Measured properties

According to lab measurements, MgO (ceramic, 1273 K) has a thermal conductivity of 6.28 W/(m K).

In the laboratory, Ba (bcc, 300 K) shows a thermal conductivity of 18.4 W/(m K).

According to lab measurements, B (R-3m, β-rhombohedral, 298 K) has a thermal conductivity of 27.4 W/(m K).

In the laboratory, Bi (rhombohedral, 298 K) shows a thermal conductivity of 8.4 W/(m K).

According to lab measurements, Cu (300 K) has a thermal conductivity of 386.4 W/(m K).

In the laboratory, Pt (fcc, 273 to 373 K) shows a thermal conductivity of 71.1 W/(m K).

According to lab measurements, Zn (cast, 298 K) has a thermal conductivity of 110 W/(m K).

According to lab measurements, KCl (273 K) has a thermal conductivity of 6.99 W/(m K).

According to lab measurements, Al2O3 (ceramic, 300 K) has a thermal conductivity of 25.6 W/(m K).

According to lab measurements, Bi2Te2.7Se0.3 (polycrystal, n-type, nominal composition, melt-grown, along freezing direction, approximate, in the basal plane, 298 K) has a thermal conductivity of 1.4 W/(m K).

In the laboratory, Pt (annealed) shows a thermal conductivity of 73 W/(m K).

In the laboratory, Cu (approximate typical value) shows a thermal conductivity of 400 W/(m K).

According to lab measurements, Al2O3 (R-3c, ceramic, α (corundum), 99.5% Al2O3 ceramic) has a thermal conductivity of 37 W/(m K).

In the laboratory, Pt0.899Ir0.101 (composition read as wt%, 293 K) shows a thermal conductivity of 31 W/(m K).

In the laboratory, GaP (p-type, Hall constant 75 cm3/C at 300 K, 250 K) shows a thermal conductivity of 140 W/(m K).

In the laboratory, Al6Si2O13 (ceramic, mullite, porosity below 5%, 673 K) shows a thermal conductivity of 4.6 W/(m K).

According to lab measurements, CoSi (along [210], 293 K) has a thermal conductivity of 14.3 W/(m K).

According to lab measurements, Al6Si2O13 (mullite) has a thermal conductivity of 5.4 W/(m K).

In the laboratory, W (373 K) shows a thermal conductivity of 159 W/(m K).

According to lab measurements, Pt (1400 K) has a thermal conductivity of 87.1 W/(m K).

According to lab measurements, RbI (84 K) has a thermal conductivity of 9.9 W/(m K).

According to lab measurements, PbBi2S4 (lattice part, n-type, 710 K) has a thermal conductivity of 0.5 W/(m K).

In the laboratory, PbTe (3.2e+18 carriers per cm³, n-type, PbI2-doped ingot, 298 K) shows a thermal conductivity of 2 W/(m K).

In the laboratory, ThO2 (298 K) shows a thermal conductivity of 11.7 W/(m K).

According to lab measurements, SiO2 (amorphous, vitreous, typical value, 373 K) has a thermal conductivity of 1.7 W/(m K).

In the laboratory, Cu (173 K) shows a thermal conductivity of 406.7 W/(m K).

In the laboratory, Au (100 to 1000 K) shows a thermal conductivity of 317 W/(m K).

In the laboratory, Al2O3 (1523 K) shows a thermal conductivity of 5.44 W/(m K).

According to lab measurements, Au has a thermal conductivity of 308 W/(m K).

In the laboratory, SiC (ceramic, sintered, 94% dense, 290 K) shows a thermal conductivity of 31.9 W/(m K).

According to lab measurements, Au (pure, 373 K) has a thermal conductivity of 294 W/(m K).

According to lab measurements, Ag (average over an unstated temperature range, not a room-temperature value) has a thermal conductivity of 441.59 W/(m K).